Laboratory data

By experiment, one obtains for Cr2S3 (R-3, β, Cr II site, for Cr, 4.2 K) an ordered moment of 1.36 μB.

Measurements on Ho (P63/mmc, hcp, for Ho) yield an ordered moment of 10 μB.

Measurements on Y2Fe14B (4e site, for Fe, 4.2 K) yield an ordered moment of 2.15 μB.

By experiment, one obtains for Mn3Pt (Cu3Au type, low-temperature triangular D-phase, at the 400 K transition, for Mn) an ordered moment of 2.2 μB.

Measurements on URu2Si2 (tiny antiferromagnetic sublattice moment, possibly not static, for U) yield an ordered moment of 0.03 μB.

By experiment, one obtains for DyFe3(BO3)4 (P3_121, for Fe, 1.5 K) an ordered moment of 4.5 μB.

By experiment, one obtains for Cr2Te3 (P-31c, powder, Cr(1) site, uncertainty 0.18, for Cr, along c, 4.2 K) an ordered moment of 0.2 μB.

Measurements on Nd2Fe12Si2B (P42/mnm, 4g site, for Nd, 2 K) yield an ordered moment of 3.3 μB.

Measurements on FeF3 (R-3c, rhombohedral, for Fe) yield an ordered moment of 4.45 μB.

By experiment, one obtains for Nb2Mn4O9 (approximate, for Mn) an ordered moment of 5 μB.

Measurements on URu2Si2 (I4/mmm, ThCr2Si2 type, for U, along c) yield an ordered moment of 0.03 μB.

By experiment, one obtains for SrCoO3 (Pm-3m, polycrystal, cubic perovskite, electrochemical synthesis, for Co) an ordered moment of 2.1 μB.

By experiment, one obtains for Na2NiFeF7 (weberite, for Fe) an ordered moment of 5 μB.

By experiment, one obtains for MnAu (CsCl type, tetragonally distorted at room temperature, extrapolated to 0 K, for Mn) an ordered moment of 4.6 μB.

By experiment, one obtains for LaMnO3 (perovskite, A-type, Pbnm setting, for Mn, along b) an ordered moment of 3.87 μB.

Measurements on Ni0.97S (B8, for Ni) yield an ordered moment of 1 μB.